Laboratory data

Experiments find that CuInS2 (1e+17 carriers per cm³, p-type, annealed under maximum S) has a hole mobility of 15 cm²/(V s). Experiments find that ZnS has a hole mobility of 40 cm²/(V s).